composition, source, magnetic order
NdNiO3 (perovskite), measured, antiferromagnetic
"HoVO4 (I41/amd, zircon, hyperfine-enhanced Ho nuclear spins)", measured, antiferromagnetic
"LaTiO3 (perovskite, canted)", measured, antiferromagnetic
Fe2TiO4 (ulvöspinel), measured, antiferromagnetic
Fe (α (bcc)), measured, ferromagnetic
"La2CuMnO6 (double perovskite, rock salt B-site order)", measured, ferromagnetic
"CdV2O4 (I41/amd, tetragonal spinel)", measured, antiferromagnetic
"Ce (P63/mmc, β, dhcp, complex structure)", measured, antiferromagnetic